Experimental results

Experiments find that Sr(NO3)2 has a unit cell of a = 7.83 Å.